LiAlB14
Bandgap: 1.82 eV

Li3GaN2
Bandgap: 4.15 eV